Experimental results

As measured, H2O (ice, 271.2 K) is found to have a heat capacity of 38 J/(mol K).
As measured, FeSiO3 (298 K) is found to have a heat capacity of 89 J/(mol K).
As measured, Rb (298 K) is found to have a heat capacity of 31 J/(mol K).
Li2SO4 (298 K) was studied experimentally, and its heat capacity equals 119 J/(mol K).